Laboratory data

- Nb (at 413 nm): reflectance (measured) 48.5 %
- Bi7Te3 (R-3m, at 400 nm, hedleyite, R2 of anisotropic polished section, natural mineral): reflectance (measured) 69.6 %
- Pt (film, at 650 nm, freshly evaporated): reflectance (measured) 76.4 %
- Ge (at 124 nm): reflectance (measured) 16.7 %